Researchers measured SnS2 (P-3m1, berndtite, synthetic) and found that its density is 4.5 g/cm³.
When LiNi6Si6 (P6/mmm) is measured, the density is 5.5 g/cm³.